Experimental results

## CaNi0.5W0.5O3 (orthorhombic perovskite)
Measured results
unit cell: a = 5.55 Å, b = 5.4 Å, c = 7.7 Å

## U (Im-3m, γ)
Measured results
unit cell: a = 3.524 Å

## KAlSi2O6 (high leucite, high-temperature cubic form)
Measured results
unit cell: a = 13.4 Å

## Co2N (orthorhombic)
Measured results
unit cell: a = 2.853 Å, b = 4.606 Å, c = 4.344 Å

## Ta5N6 (P63/mcm, hexagonal)
Measured results
unit cell: a = 5.213 Å, c = 10.426 Å

## MnGa2Sb2 (orthorhombic, metastable, high-pressure synthesised)
Measured results
unit cell: b = 5.968 Å, c = 5.858 Å

## Pd3P2S8 (trigonal)
Measured results
unit cell: a = 6.836 Å, c = 7.239 Å

## Ag3Sb (TiCu3 family, superstructure not established)
Measured results
unit cell: a = 5.97 Å

## TiAl2 (metastable, ZrGa2 type)
Measured results
unit cell: b = 3.959 Å, c = 4.032 Å

## Ni3Sn4 (Ni3Sn4 type, monoclinic)
Measured results
unit cell: c = 5.219 Å

## C (graphite, hexagonal)
Measured results
unit cell: a = 2.46 Å, c = 6.71 Å

## Bi2Sr2CaCu2O8 (tetragonal, 2212)
Measured results
unit cell: c = 30.6 Å

## Cr (Im-3m, bcc, 298 K)
Measured results
unit cell: a = 2.88 Å

## NdPO4 (monazite, natural mineral)
Measured results
unit cell: a = 6.745 Å, b = 6.964 Å, c = 6.435 Å

## Mo2Hf (Fd-3m, η, MgCu2 type)
Measured results
unit cell: a = 7.555 Å

## Co (Fm-3m, β, fcc, 973 K)
Measured results
unit cell: a = 3.565 Å